The bandgap is 4.75 eV for Sr5Ta4O15 and 0 eV for Ta3Ir.